SiO2 (quartz, left-handed quartz) | measured | piezoelectric coefficient d11 2.31 pC/N
La3Ta0.5Ga5.3Al0.2O14 (langasite type, 298 K) | measured | piezoelectric coefficient d11 6.6 pC/N
Se | measured | piezoelectric coefficient d11 65 pC/N
SiO2 (quartz, accepted value) | measured | piezoelectric coefficient d11 2.3 pC/N
SiO2 (α-quartz, 298 K) | measured | piezoelectric coefficient d11 2.32 pC/N
AlPO4 (berlinite) | measured | piezoelectric coefficient d11 2.87 pC/N
Te | measured | piezoelectric coefficient d11 55 pC/N
SiO2 (α-quartz, 298 K) | measured | piezoelectric coefficient d11 2.25 pC/N
Te | measured | piezoelectric coefficient d11 37 pC/N